Laboratory data

composition & method & Vickers hardness [GPa] \\
\hline
Yb & experiment & 0.206 \\
Ag0.43Pb18Sb1.2Te20 (polycrystal, hot-pressed) & experiment & 0.92 \\
TiB2 (ceramic, hot-pressed at 1800 C, >97% dense, 9.8 N load, 1173 K) & experiment & 8.2 \\
ZnTe (25 g load) & experiment & 0.8 \\
CrN (film, 5.2 um ion-beam-assisted film on high-speed steel, 20 g load) & experiment & 21.9 \\
Al2O3 (ceramic, 99.8% dense, submicron grains, MgO sintering aid) & experiment & 20.75 \\
AlN (ceramic) & experiment & 16 \\
Al2O3 (polycrystal) & experiment & 14.4 \\
MgO & experiment & 7.5 \\
Pb0.503Si0.497O1.497 (amorphous, quenched PbO-SiO2 glass, 20 g load) & experiment & 2.08 \\
Si (Fd-3m, diamond, 900 K) & experiment & 3 \\
SiC (ceramic, commercial sintered ceramic, HV 0.2) & experiment & 24.22 \\